Measurements on Ca2Mg5Si8O22(OH)2 (at 589 nm, tremolite, least principal value) yield a refractive index of 1.599.
Measurements on C (diamond, approximate) yield a refractive index of 2.42.
By experiment, one obtains for SiO2 (amorphous, at 1060 nm) a refractive index of 1.45.
Measurements on PbNb4O11 (at 532.1 nm, along a, 298 K) yield a refractive index of 2.4113.
Measurements on Cu (at 10000 nm) yield a refractive index of 11.
By experiment, one obtains for Na2Mg(CO3)2 (R-3, at 589 nm, eitelite, along c) a refractive index of 1.4502.
Measurements on Mg3Si2O5(OH)4 (at 589 nm, chrysotile, least principal value) yield a refractive index of 1.569.
By experiment, one obtains for NaAl(CO3)(OH)2 (at 589 nm, dawsonite, single listed index) a refractive index of 1.542.
Measurements on Sn (film, at 1500 nm, 78 K) yield a refractive index of 2.09.
By experiment, one obtains for Lu2SiO5 (Ce-activated, 298 K) a refractive index of 1.82.
Measurements on K2HfF6 (at 589 nm, middle principal value) yield a refractive index of 1.461.
Measurements on KI (at 5000 nm) yield a refractive index of 1.63.
By experiment, one obtains for (K2S5O6)2(H2O)3 (at 589 nm, least principal value, 298 K) a refractive index of 1.565.
Measurements on KAlSiO4 (at 589 nm, kaliophyllite, greatest principal value) yield a refractive index of 1.537.
Measurements on Co(ClO3)2(H2O)6 (at 589 nm, cubic) yield a refractive index of 1.55.
Measurements on PbSe (at 826.6 nm) yield a refractive index of 4.64.